## Te(OH)6 (for Te-O)
Experimental results
bond length: 1.9 Å

## MoO3 (Pnma, shortest of six Mo-O distances in distorted octahedron, for Mo-O)
Experimental results
bond length: 1.7 Å

## CoGe (mC16, for Ge-Ge)
Experimental results
bond length: 2.7 Å

## LaMnO3 (Pnma, perovskite, Mn-O1, for Mn-O)
Experimental results
bond length: 2 Å

## SO2(NHAg)2 (P21/c, for S-O)
Experimental results
bond length: 1.4 Å

## Fe2TiO5 (Cmcm, pseudobrookite, M2 site, shortest distance, for Fe-O)
Experimental results
bond length: 1.8 Å

## NaPF6 (Fm-3m, powder, for Na-F)
Experimental results
bond length: 2.3 Å

## (H3O)Fe3(HPO4)2(H2PO4)6(H2O)4 (C2/c, average, oxygen bonded to Fe, for P-O)
Experimental results
bond length: 1.5 Å